As measured, Pd (sublimation enthalpy) is found to have a cohesive energy of 3.9 eV per atom.